composition & method & unit cell \\
\hline
TaB2 (P6/mmm, AlB2 type) & experiment & a = 3.09 Å \\
ZnCO3 (smithsonite) & experiment & a = 4.65 Å \\
CaLaBaCu3O7 (polycrystal, tetragonal, 298 K) & experiment & a = 3.87 Å, c = 11.64 Å \\
IrGe1.5Te1.5 (skutterudite, pseudocubic cell) & experiment & a = 8.96 Å \\
Ag2CdI4 (β, hexagonal) & experiment & a = 4.58 Å, c = 7.53 Å \\
AgCuSe (fcc, high-temperature phase, stable above 504 K) & experiment & a = 6.08 Å \\
AgZn2AlS4 (wurtzite type) & experiment & a = 3.85 Å, c = 6.31 Å \\
TiBe2 & experiment & a = 6.45 Å \\
Sn (β, body-centered tetragonal) & experiment & a = 5.83 Å, c = 3.18 Å \\
Ce3B2N4 (powder) & experiment & a = 3.57 Å, b = 6.32 Å, c = 10.71 Å \\
Pb2(UO2)(TeO3)3 (monoclinic) & experiment & a = 11.61 Å, b = 13.39 Å, c = 6.98 Å \\
Cs2Re2Br8 & experiment & a = 12.62 Å, b = 12.95 Å, c = 10.14 Å \\